compound, source, heat capacity [J/(mol K)]
AlN (300 K), experimental, 29.8